By experiment, one obtains for Sb (298 K) a heat capacity of 25.23 J/(mol K).
By experiment, one obtains for S (yellow) a heat capacity of 24.1 J/(mol K).
Measurements on Nd (298.15 K) yield a heat capacity of 27.45 J/(mol K).
Measurements on PuF4 yield a heat capacity of 120.8 J/(mol K).
By experiment, one obtains for Au (Fm-3m, fcc, 293 K) a heat capacity of 25.7 J/(mol K).
Measurements on S (α, orthorhombic, 298 K) yield a heat capacity of 22.64 J/(mol K).
Measurements on CaF2 yield a heat capacity of 67.03 J/(mol K).
By experiment, one obtains for Ti (mean over range, 273 to 373 K) a heat capacity of 25.3 J/(mol K).